Laboratory data

According to lab measurements, FeSO4(H2O) (szomolnokite, for Fe) has a quadrupole splitting of 2.71 mm/s.
In the laboratory, Fe9(PO4)O8 (Fe(5) tetrahedral Fe(II), fit model I, for Fe, 292 K) shows a quadrupole splitting of 1.88 mm/s.
According to lab measurements, Na2Fe(CN)5NO(H2O)2 (ground state, for Fe, 77 K) has a quadrupole splitting of 1.72 mm/s.
According to lab measurements, SnO (for Sn) has a quadrupole splitting of 1.5 mm/s.
According to lab measurements, GdFe3 (R-3m, PuNi3 type, h2 site, for Fe, 4.2 K) has a quadrupole splitting of 0.27 mm/s.
In the laboratory, Fe2Zr (Fd-3m, C15, for Fe) shows a quadrupole splitting of 0.5 mm/s.
According to lab measurements, NpB2C (R-3m, polycrystal, ThB2C type, 6c site, average of three fitted components, for Np, 120 K) has a quadrupole splitting of 16 mm/s.
According to lab measurements, FeTiO3 (powder, ilmenite, natural mineral in ore, for Fe, 298 K) has a quadrupole splitting of 0.72 mm/s.
According to lab measurements, Gd2O3 (C-type, 8b site, approximate, for Gd) has a quadrupole splitting of 12 mm/s.
In the laboratory, CeFe4P12 (Im-3, filled skutterudite, for Fe, 77 K) shows a quadrupole splitting of 0.37 mm/s.
According to lab measurements, FePO4 (powder, Fe3+ main doublet, 91% of spectral area, for Fe, 298 K) has a quadrupole splitting of 0.623 mm/s.
According to lab measurements, PbNb0.5Fe0.5O3 (ceramic, for Fe, 298 K) has a quadrupole splitting of 0.3951 mm/s.
According to lab measurements, YBa2(Cu0.985Fe0.015)3O7 (123, doublet 2, 25% area; oxygen content 7-δ, for Fe, 298 K) has a quadrupole splitting of 1.93 mm/s.
According to lab measurements, CaRuO3 (GdFeO3 type, orthorhombic, for Ru, 4.2 K) has a quadrupole splitting of 0.22 mm/s.
According to lab measurements, K3IrCl6 (for Ir, 4.2 K) has a quadrupole splitting of 0.52 mm/s.
According to lab measurements, N2H6FeF5 (powder, for Fe, 200 K) has a quadrupole splitting of 0.417 mm/s.
According to lab measurements, FeO(OH) (powder, lepidocrocite, minor natural ore component, for Fe, 298 K) has a quadrupole splitting of 0.53 mm/s.
According to lab measurements, LiSn (2m site, for Sn, 298 K) has a quadrupole splitting of 0.41 mm/s.
In the laboratory, TeBr4 (for Te, 80 K) shows a quadrupole splitting of 5 mm/s.
In the laboratory, RbFeF4 (α, for Fe, 296 K) shows a quadrupole splitting of 1.676 mm/s.
In the laboratory, FeS2 (Pa-3, pyrite, natural mineral, for Fe) shows a quadrupole splitting of 0.613 mm/s.
In the laboratory, SnO2 (for Sn, 77 K) shows a quadrupole splitting of 0.45 mm/s.
In the laboratory, Fe6(OH)12SO4(H2O)8 (sulfate green rust, Fe2+ site, for Fe, 293 K) shows a quadrupole splitting of 2.63 mm/s.
According to lab measurements, NaFeGe2O6 (C2/c, powder, pyroxene, monoclinic C2/c, for Fe, 300 K) has a quadrupole splitting of 0.34 mm/s.
According to lab measurements, NaFe9Mn3Si12O31(OH)13 (howieite, site A, octahedral Fe2+, for Fe, 298 K) has a quadrupole splitting of 2.81 mm/s.
According to lab measurements, Nd5Fe2B6 (for Fe, 4.2 K) has a quadrupole splitting of 0.74 mm/s.
In the laboratory, Fe3O4 (magnetite, stoichiometric, 461 kOe sextet, for Fe, 298 K) shows a quadrupole splitting of 0.1 mm/s.
In the laboratory, BaFe11.5Mn0.5O19 (powder, hexaferrite, 2a site, magnetic sextet, for Fe, 300 K) shows a quadrupole splitting of 0.09 mm/s.
In the laboratory, Fe2O3 (α (haematite), sextet, printed negative, for Fe, 300 K) shows a quadrupole splitting of 0.15 mm/s.
In the laboratory, Ir(NH3)5ICl2 (for Ir) shows a quadrupole splitting of 2.72 mm/s.
In the laboratory, Ca2.93Mn0.03Na0.03Mg0.07Al0.10Ti0.44Fe1.67Si2.74O12 (powder, garnet, Fe3+ at tetrahedral Z site, for Fe, 298 K) shows a quadrupole splitting of 1.253 mm/s.
In the laboratory, Fe(OH)2 (for Fe, 95 K) shows a quadrupole splitting of 3.13 mm/s.